Experimental results

As measured, Al0.91Sc0.09N (film, c-axis textured film) is found to have a piezoelectric coefficient e33 of 1.9 C/m². As measured, PbTiO3 (ceramic, tetragonal, lightly doped ceramic, includes extrinsic contributions) is found to have a piezoelectric coefficient e33 of 6.5 C/m². ZnO (hexagonal, class 6mm) was studied experimentally, and its piezoelectric coefficient e33 equals 1.3 C/m². CdSe (P63mc, wurtzite) was studied experimentally, and its piezoelectric coefficient e33 equals 0.35 C/m². BaTiO3 (ceramic, poled, low signal, 298 K) was studied experimentally, and its piezoelectric coefficient e33 equals 18 C/m². BaTiO3 (ceramic, poled along 3) was studied experimentally, and its piezoelectric coefficient e33 equals 18 C/m². As measured, BaTiO3 (ceramic, poled ceramic) is found to have a piezoelectric coefficient e33 of 18 C/m².